Experimental results

As measured, LiBr is found to have a Debye temperature of 340 K.
As measured, Ni (effective value at T near half the Debye temperature, calorimetric) is found to have a Debye temperature of 440 K.
Zn (hexagonal, mean value) was studied experimentally, and its Debye temperature equals 234 K.
Mg44.1Zn41.0Al14.9 (icosahedral quasicrystal) was studied experimentally, and its Debye temperature equals 310 K.
Au (from about half the Debye temperature up to it, calorimetric) was studied experimentally, and its Debye temperature equals 185 K.
U (orthorhombic (α), calorimetric, 298 K) was studied experimentally, and its Debye temperature equals 300 K.
Tl (fit where Cv is about half the Dulong-Petit value, calorimetric) was studied experimentally, and its Debye temperature equals 96 K.
As measured, RbBr (limit T to 0 K, calorimetric) is found to have a Debye temperature of 131 K.
Pt (Fm-3m, fcc) was studied experimentally, and its Debye temperature equals 239 K.
As measured, Cu2GeS3 (high-temperature form) is found to have a Debye temperature of 254 K.
NaF (approximate high-temperature limit, calorimetric) was studied experimentally, and its Debye temperature equals 438 K.
Be (average over temperature range, calorimetric) was studied experimentally, and its Debye temperature equals 980 K.
As measured, In is found to have a Debye temperature of 129 K.
As measured, F2 (solid, from low-temperature heat capacity, calorimetric) is found to have a Debye temperature of 100 K.
Zn (P63/mmc, hcp) was studied experimentally, and its Debye temperature equals 305 K.
Cd (from specific heat at higher temperatures, calorimetric) was studied experimentally, and its Debye temperature equals 160 K.